Another example is V3O5, with a band gap of approximately 0.62 eV.

The band gap of ZnBaOS is 3.9 eV.